Q: What unit cell has been measured for Ti50Ni25Cu25 (Pm-3m, polycrystal, B2, high-temperature austenite phase, melt-spun annealed ribbon)?
A: a = 3.041 Å.

Task: give the experimental result for Zn2Mn3O8 (cubic, P4(3)32 or P4(1)32).
Answer: unit cell a = 8.22 Å

Q: What unit cell has been measured for KMgF3 (cubic)?
A: a = 4.008 Å.

Q: What unit cell has been measured for Sm(OH)2Cl (1s monoclinic)?
A: b = 3.802 Å.

Task: give the experimental result for NaTaO3 (orthorhombic, 298 K).
Answer: unit cell a = 5.513 Å, b = 5.494 Å

Task: give the experimental result for CaFe2O4 (Pnam setting, first of three reports).
Answer: unit cell a = 9.16 Å, b = 10.6 Å, c = 3.01 Å

Q: What unit cell has been measured for Mo2N (Fm-3m, NaCl type)?
A: a = 4.168 Å.

Q: What unit cell has been measured for LaCrO3 (cubic, high-temperature phase, 1500 K)?
A: a = 3.92 Å.

Task: give the experimental result for PrOCl (P4/nmm, PbFCl type, 298 K).
Answer: unit cell a = 4.051 Å, c = 6.802 Å

Q: What unit cell has been measured for Fe6(OH)12SO4(H2O)8 (green rust 2 (GR2))?
A: a = 5.524 Å, c = 11.011 Å.

Task: give the experimental result for Tl2LiBi(NO2)6 (cubic).
Answer: unit cell a = 10.64 Å

Q: What unit cell has been measured for K3NdSi6O15(H2O)2?
A: a = 16.008 Å, b = 15.004 Å, c = 7.279 Å.

Task: give the experimental result for BiLi (P4/mmm, L1_0, face-centred tetragonal cell).
Answer: unit cell a = 4.75 Å

Q: What unit cell has been measured for MnZrF6 (Fm-3m, powder, cubic, ordered ReO3 type)?
A: a = 8.17 Å.

Q: What unit cell has been measured for W2FeB2 (orthorhombic)?
A: a = 7.124 Å, b = 4.61 Å, c = 3.148 Å.

Q: What unit cell has been measured for La(OH)2Cl (1s monoclinic)?
A: c = 6.932 Å.